Measured properties

| composition | defect level above the valence band [meV], measured |
|---|---|
| Al0.15Ga0.85As (film, hole trap, apparent thermal activation energy, LPE layer, for Cu) | 490 |
| CdTe (acceptor, for Na) | 58.8 |
| SiC (R3m, 15R, acceptor, hexagonal site, for B) | 666 |
| CuInSe2 (acceptor, from donor-acceptor pair peak, for Cu vacancy) | 45 |
| CdTe (hole trap depth, nearest-neighbour associate, for Cd vacancy-Cl(Te) associate) | 140 |
| Si (acceptor, ionisation energy, for In) | 155 |
| ZnSe (film, acceptor, heavily Li-doped p-type, thermal activation energy, for Li) | 80 |
| ZnSe (film, acceptor activation energy, for Sb) | 69 |
| ZnTe (acceptor, cation site, for Li) | 58 |
| GaN (film, acceptor, Mg-doped p-type, annealed, for Mg, 298 K) | 130 |
| Ge (acceptor, ground state, for In) | 11.61 |
| InAs (acceptor, As site, for Sn) | 10 |